Measured properties

When Zr0.9Ca0.1O1.9 (cubic, ZrO2 plus 10 mole % CaO, for O) is measured, the activation energy of ionic conduction is 1.1 eV.
Researchers measured (ZrO2)0.92(Yb2O3)0.08 (cubic fluorite, for O) and found that its activation energy of ionic conduction is 0.75 eV.